Experimental results

formula & method & Néel temperature [K] \\
\hline
NdB6 (Pm-3m, CaB6 type) & experiment & 7.89 \\
TmVO3 (distorted perovskite, ordering of Tm sublattice) & experiment & 13 \\
FeF2 (bct magnetic-ion lattice) & experiment & 79 \\
Cr3S4 & experiment & 280 \\
TbB6 & experiment & 17.8 \\
KFe3(SO4)2(OH)6 (jarosite) & experiment & 65.5 \\
FeO & experiment & 195 \\
MnBi2Te4 & experiment & 25 \\
Cu0.95V2O5 (Cm, ε, monoclinic, approximate) & experiment & 125 \\
MnPt (P4/mmm, tetragonal) & experiment & 970 \\
Sm3Ga5O12 (Ia-3d, garnet) & experiment & 0.967 \\
BaCoF4 (Cmc21) & experiment & 70 \\